{"formula": "FeOOH (β, vs α-Fe; doublet with 38.6% of area, for Fe, 298 K)", "source": "lab-measured", "isomer shift [mm/s]": 0.39}
{"formula": "Na4Fe(CN)5NO2 (relative to metallic Fe, for Fe, 298 K)", "source": "lab-measured", "isomer shift [mm/s]": 0.005}
{"formula": "Co(NH3)6FeCl6 (relative to metallic iron, for Fe)", "source": "lab-measured", "isomer shift [mm/s]": 0.54}
{"formula": "Eu (relative to EuF3, for Eu, 4.2 K)", "source": "lab-measured", "isomer shift [mm/s]": -7.6}
{"formula": "FeOOH (powder, β, against sodium nitroprusside; annealed at 453 K, for Fe, 298 K)", "source": "lab-measured", "isomer shift [mm/s]": 0.65}
{"formula": "Fe2O3 (R-3c, hematite, against metallic Fe; antiferromagnetic state, for Fe, 80 K)", "source": "lab-measured", "isomer shift [mm/s]": 0.47}
{"formula": "EuFeO3 (against 151Sm (SmF3) source, for Eu, 297.5 K)", "source": "lab-measured", "isomer shift [mm/s]": 0.72}
{"formula": "K2Fe(Fe(CN)6) (Prussian White, relative to bcc Fe; low-spin Fe(II) site bonded to C, for Fe)", "source": "lab-measured", "isomer shift [mm/s]": -0.06}